Reported measurements

Experiments find that Nb (Im-3m, bcc, adiabatic, 300 K) has an elastic constant C12 of 134.5 GPa.

Experiments find that Ni has an elastic constant C12 of 151 GPa.

Experiment gives NaF an elastic constant C12 of 24.2 GPa.

Experiment gives Mg2SiO4 (forsterite) an elastic constant C12 of 65 GPa.

Experiment gives NbO2 (low-temperature phase (distorted rutile), low temperature) an elastic constant C12 of 93 GPa.

Experiment gives CaMoO4 an elastic constant C12 of 66 GPa.

Experiments find that GaSb (298 K) has an elastic constant C12 of 40.26 GPa.

Experiments find that Al (Fm-3m, fcc, 900 K) has an elastic constant C12 of 53.92 GPa.

Experiment gives Fe1.96Mg0.66Mn0.33Ca0.09Al1.96Si3O12 (garnet, 298 K) an elastic constant C12 of 111.9 GPa.

Experiments find that Tl (P63/mmc, hcp, 300 K) has an elastic constant C12 of 35.4 GPa.

Experiment gives Ni (adiabatic, 298 K) an elastic constant C12 of 150 GPa.

Experiments find that Y has an elastic constant C12 of 29.2 GPa.